formula, source, melting point [°C]
Hf, measured, 2210